Laboratory data

YbB2 (hexagonal, theoretical density) | measured | density 9.47 g/cm³
Cr5Si3 (T1, tetragonal, calculated from X-ray lattice constants) | measured | density 5.82 g/cm³
Mg4(OH)2(CO3)3(H2O)3 (hydromagnesite) | measured | density 2.236 g/cm³
Ca(NO2)2(H2O)1 (307 K) | measured | density 2.23 g/cm³
TeO2 (P41212, paratellurite, from unit cell) | measured | density 6.043 g/cm³
PbFe12O19 (M-type hexaferrite) | measured | density 5.63 g/cm³
SiO2 (amorphous, quartz glass, about 170 ug/g impurities) | measured | density 2.19 g/cm³
B50N2 (P42/nnm, α-tetragonal boron type) | measured | density 2.46 g/cm³